{"formula": "C (Fd-3m, diamond, T2g, degenerate with LO)", "source": "measured", "zone-centre TO phonon [cm⁻¹]": 1330}
{"formula": "KI (Fm-3m, NaCl structure, 298 K)", "source": "measured", "zone-centre TO phonon [cm⁻¹]": 104}